According to lab measurements, KY(WO4)2 (dielectric axes frame, X=Nm, Y=Ng, Z=Np) has an elastic constant C36 of -6.2 GPa.

In the laboratory, NaAlSi3O8 (low albite, triclinic; x2 parallel to b, x1 perpendicular to b and c) shows an elastic constant C36 of -9.8 GPa.